## Cr2(MoO4)3 (above the phase transition, bulk value in air)
Experimental results
linear thermal expansion coefficient: -9.282 10⁻⁶/K

## InSb (zincblende, 298 K)
Experimental results
linear thermal expansion coefficient: 5.37 10⁻⁶/K

## U3Si2 (1273 K)
Experimental results
linear thermal expansion coefficient: 15.5 10⁻⁶/K

## AlPO4 (α-berlinite, undoped, along a)
Experimental results
linear thermal expansion coefficient: 16.3 10⁻⁶/K

## CaO (298 to 1773 K)
Experimental results
linear thermal expansion coefficient: 14.7 10⁻⁶/K

## Fe2O3 (α, 298 to 773 K)
Experimental results
linear thermal expansion coefficient: 11.36 10⁻⁶/K

## Sb
Experimental results
linear thermal expansion coefficient: 11.4 10⁻⁶/K

## Al2O3 (hexagonal)
Experimental results
linear thermal expansion coefficient: 7.92 10⁻⁶/K

## Ni (commercial-purity nickel, 293 to 373 K)
Experimental results
linear thermal expansion coefficient: 13.3 10⁻⁶/K

## YAlO3 (perovskite, along b)
Experimental results
linear thermal expansion coefficient: 10.8 10⁻⁶/K

## Sn (body-centred tetragonal, 293 K)
Experimental results
linear thermal expansion coefficient: 22 10⁻⁶/K

## Nb (Im-3m, bcc, 2273 K)
Experimental results
linear thermal expansion coefficient: 9.8 10⁻⁶/K

## CeS1.36 (293 to 1273 K)
Experimental results
linear thermal expansion coefficient: 12.6 10⁻⁶/K

## ZnS (P63mc, wurtzite, along c, 298 K)
Experimental results
linear thermal expansion coefficient: 4.4 10⁻⁶/K

## Mn (α, 800 K)
Experimental results
linear thermal expansion coefficient: 32.2 10⁻⁶/K

## SiC (hexagonal, along c)
Experimental results
linear thermal expansion coefficient: 4.7 10⁻⁶/K